Measured properties

When LaN is measured, the density is 6.85 g/cm³.